- Fe2.28Mg0.63Ca0.09Al2Si3O12 (Ia-3d, garnet, polarised along [1-10], along [001]): transverse speed of sound (experimental) 4.725 km/s
- SrCl2 (Fm-3m, fluorite, isotropic Hill average from single-crystal elastic constants, 300 K): transverse speed of sound (experimental) 2.168 km/s
- CaSO4 (anhydrite): transverse speed of sound (experimental) 3.126 km/s
- Mn1.62Fe1.38Al2Si3O12 (Ia-3d, garnet, displacement [1-10], along [110]): transverse speed of sound (experimental) 4.85 km/s
- CoO (Fm-3m, rock salt, Hill average from single-crystal constants, 303 K): transverse speed of sound (experimental) 3.348 km/s
- NaCl (Fm-3m, halite, average for zero-porosity isotropic aggregate): transverse speed of sound (experimental) 2.59 km/s
- CaMgSi2O6 (diopside, displacement along [100], along [001]): transverse speed of sound (experimental) 3.95 km/s
- Al2O3 (corundum, isotropic polycrystalline average): transverse speed of sound (experimental) 6.37 km/s
- CaCO3 (calcite, isotropic polycrystal average): transverse speed of sound (experimental) 3.36 km/s
- CaO (isotropic average from elastic moduli, 300 K): transverse speed of sound (experimental) 4.905 km/s
- GaP (polarised along <110>, along [111], 300 K): transverse speed of sound (experimental) 3.466 km/s
- BaF2 (Fm-3m, polycrystal, fluorite): transverse speed of sound (experimental) 2.28 km/s